Values from experiment

Experiments find that W (enthalpy of sublimation at 25 C, 298 K) has a cohesive energy of 859 kJ/mol.
Experiment gives Tc (atomization enthalpy at 298 K, 298 K) a cohesive energy of 678 kJ/mol.
Experiments find that Ca (standard enthalpy of atomisation) has a cohesive energy of 178 kJ/mol.
Experiment gives In (standard enthalpy of atomisation at 298.15 K, 298 K) a cohesive energy of 243 kJ/mol.
Experiments find that Zr (enthalpy of atomisation at 298 K, from standard state, 298 K) has a cohesive energy of 609 kJ/mol.
Experiment gives Ir (standard enthalpy of atomisation) a cohesive energy of 665 kJ/mol.
Experiment gives Zr (enthalpy of atomisation at 298.15 K, 298.15 K) a cohesive energy of 609 kJ/mol.
Experiments find that Pb (enthalpy of atomisation at 298 K, 298 K) has a cohesive energy of 195 kJ/mol.
Experiments find that Cs (Im-3m, bcc, enthalpy of formation of monatomic gas) has a cohesive energy of 79 kJ/mol.
Experiment gives Fe (enthalpy of atomization at 25 °C, 298 K) a cohesive energy of 415 kJ/mol.
Experiment gives Li (standard sublimation enthalpy) a cohesive energy of 159 kJ/mol.
Experiments find that La (enthalpy of atomization at 298 K, 298 K) has a cohesive energy of 427 kJ/mol.
Experiments find that Y (enthalpy of formation of the gas at 298 K, 298 K) has a cohesive energy of 421 kJ/mol.
Experiment gives Zr (0 K) a cohesive energy of 607 kJ/mol.
Experiment gives Ga (enthalpy of atomization at 298 K, 298 K) a cohesive energy of 277 kJ/mol.
Experiments find that CuS (standard enthalpy of atomisation at 298 K, 298 K) has a cohesive energy of 670 kJ/mol.